Measured properties

| composition | refractive index, lab-measured |
|---|---|
| CdTe (at 1500 nm, cubic, 300 K) | 2.7 |
| (CaO)3(Fe2O3)(CaCl2)(H2O)10 (at 589 nm, along c) | 1.6 |
| CdF2 (at 5500 nm) | 1.5 |
| Ta2O5 (amorphous, film, at 550 nm, substrate 250 C) | 2.1 |
| Nb0.5Ti0.5 (at 2000 nm, annealed 1200 C) | 4.1 |
| LiGaO2 (at 660 nm, middle principal value) | 1.8 |
| AgI (at 589 nm, iodargyrite) | 2.2 |
| BeAl2O4 (Pnma, at 589 nm, chrysoberyl, synthetic, least principal value) | 1.7 |
| Si (at 750 nm) | 3.7 |
| U6O17(H2O)10 (at 589 nm, ianthinite, middle principal value) | 1.9 |
| GaP (at 826.6 nm) | 3.2 |
| KSm(SO4)2(H2O) (P21/c, at 591 nm, least principal value, 298 K) | 1.6 |
| MgF2 (at 10000 nm, tetragonal, along c) | 1.2 |
| KAu(CN)2 (at 589 nm, middle principal value) | 1.6 |
| As2Se3 (at 200000 nm, along c) | 3.6 |
| KGeOPO4 (at 589 nm, middle principal value) | 1.7 |
| ZnS (film, at 550 nm, thermally evaporated) | 2.4 |
| CdS (at 3390 nm, hexagonal 6mm, in the basal plane) | 2.3 |
| SrTiO3 (at 589 nm, cubic) | 2.4 |
| NaAlSi2O6 (at 589 nm, jadeite, least principal value) | 1.7 |
| MnSiF6(H2O)6 (at 656 nm, in the basal plane) | 1.4 |
| KPtCl3(NH3)(H2O) (at 589 nm, greatest principal value) | 1.6 |
| K2CO3 (P21/c, at 589 nm, monoclinic, middle principal value) | 1.5 |
| K2S2O8 (P-1, at 589 nm, triclinic, least principal value) | 1.5 |
| Ca3Cr2Si3O12 (Ia-3d, at 589 nm, uvarovite) | 1.9 |
| Cu3(CO3)2(OH)2 (at 589 nm, azurite, middle principal value) | 1.8 |
| LiAlFPO4 (at 589 nm, amblygonite, least principal value) | 1.6 |
| Na2Sn(OH)6 (at 589 nm, hexagonal, along c) | 1.6 |
| Ba0.54Sr0.46Nb2O6 (at 1064.2 nm, along c) | 2.2 |
| Xe (at 546.1 nm, solid, solid at the triple point) | 1.4 |
| BaTiO3 (at 600 nm, in the basal plane) | 2.4 |
| AlSb (F-43m, zincblende) | 3.2 |